Indium digermanate exhibits a band gap of 4.43 eV.

The band gap of In₄S₅ is 0.9 eV.